When Mg (373 K) is measured, the thermal conductivity is 168 W/(m K).

Researchers measured Gd0.987Nd0.013VO4 (I41/amd, zircon, 1.3 at% Nd, along a, 300 K) and found that its thermal conductivity is 9.63 W/(m K).